When TiB2 (liquid metal, with Ni) is measured, the work of adhesion is 2.2 J/m². Researchers measured Al2O3 (liquid metal, with Cu, 1423 K) and found that its work of adhesion is 0.46 J/m². Researchers measured BN (cubic, liquid metal, in vacuum, with Sn, 1373 K) and found that its work of adhesion is 0.12 J/m². When MgO (ceramic, liquid Si, helium atmosphere, with Si, 1723 K) is measured, the work of adhesion is 0.68 J/m².